Measured properties

Ni0.7Fe0.3 (composition converted from weight percent) by measurement -> resistivity 20 μΩ cm
Be (conductivity, rounded to integer) by measurement -> resistivity 3.2 μΩ cm
Pd0.6Ag0.4 (solid-solution alloy, nominal 60Pd-40Ag, 293 K) by measurement -> resistivity 42 μΩ cm
Dy (P63/mmc, hcp, in the basal plane, 300 K) by measurement -> resistivity 100 μΩ cm
OsO2 (300 K) by measurement -> resistivity 60 μΩ cm
Ce (291 K) by measurement -> resistivity 74 μΩ cm
Pd (polycrystal, 100 K) by measurement -> resistivity 2.6 μΩ cm
Pt (773 K) by measurement -> resistivity 28 μΩ cm